Experimental results

| formula | density [g/cm³], experimental |
|---|---|
| FeTi2S4 (heideite) | 3.95 |
| Ti3B4 (orthorhombic, theoretical density) | 4.56 |
| Pb2Cl3(OH) (P6/m, penfieldite) | 6 |
| Mn3(AsO4)(OH)4 (Pnma, flinkite, calculated from X-ray cell) | 3.76 |
| C60 (3D-polymerized fullerite, ultrahard, quenched after synthesis at 13 GPa and 1670 K) | 3.1 |
| Pb(Zn0.33Nb0.67)O3 (perovskite-type) | 8.534 |
| Li2O (cubic) | 2.01 |
| MgO (ceramic, typical value) | 3.5 |